Experimental results

Measurements on Ho (spiral antiferromagnet) yield a Néel temperature of 132 K.